La1.7Nd0.1Sr0.2CuO4 (onset, nominal oxygen content) by measurement -> superconducting temperature 35 K
Nb4N3 by measurement -> superconducting temperature 7.2 K
Ti0.6899Nb0.3046Mn0.0055 (Im-3m, bcc, transition midpoint; beta-annealed and quenched) by measurement -> superconducting temperature 8.5 K
Ba2Ti2Fe2As4O (I4/mmm, intergrowth of BaFe2As2 and BaTi2As2O) by measurement -> superconducting temperature 21 K
Re (hexagonal) by measurement -> superconducting temperature 1.7 K
Bi2Pb by measurement -> superconducting temperature 4.2 K
La3In by measurement -> superconducting temperature 10 K
Ca(Fe0.937Co0.063)2As2 by measurement -> superconducting temperature 14 K
YMo6S8 (R-3, Chevrel phase) by measurement -> superconducting temperature 2.1 K
Mo0.3Re0.7 (amorphous) by measurement -> superconducting temperature 8.6 K
La1.85Sr0.15CuO4 (La-214) by measurement -> superconducting temperature 39 K
Tl2Ba2Ca3Cu4O12 (I4/mmm, 2234, body-centered tetragonal) by measurement -> superconducting temperature 115 K
SnMo6S8 (R-3, polycrystal, Chevrel phase, nominal composition) by measurement -> superconducting temperature 12 K
La1.8Sr0.2CuO4 (K2NiF4 type, approximate, optimum doping) by measurement -> superconducting temperature 35 K
Bi2Sr2CaCu2O8 (polycrystal, 2212, midpoint, after 1.5e15 per cm2 of 400 MeV oxygen ions) by measurement -> superconducting temperature 81 K
Nb0.582N0.418 (Fm-3m, film, B1 (NaCl type), broad transition, width 1.8 K) by measurement -> superconducting temperature 14 K
YBa2Cu3O7 (orthorhombic, fully oxygenated) by measurement -> superconducting temperature 92 K
V3Si (Pm-3n, A15, crystalline) by measurement -> superconducting temperature 17 K
Tl2Mo15Se19 (rhombohedral In2Mo15Se19 type) by measurement -> superconducting temperature 1.6 K
Ga (δ) by measurement -> superconducting temperature 7.8 K
Nb3Ga (Pm-3n, Cr3Si type, nearly stoichiometric, quenched and annealed) by measurement -> superconducting temperature 20 K
LuRh2 (Laves) by measurement -> superconducting temperature 1.3 K
Sn (zero field) by measurement -> superconducting temperature 3.7 K
Fe3Si5Tm (Fe3Sc2Si5 type, tP40) by measurement -> superconducting temperature 1.3 K